[lab-measured] Si (double donor, ++/+ transition, negative-U center, for vacancy): defect level above the valence band = 0.13 eV
[lab-measured] GaP (F-43m, zincblende, acceptor, Ga site, for Cd): defect level above the valence band = 0.097 eV